Values from experiment

## Pu (δ, fcc)
Lab-measured results
unit cell: a = 4.637 Å

## Mg2Cu (Cb)
Lab-measured results
unit cell: a = 9.07 Å, b = 5.284 Å, c = 18.25 Å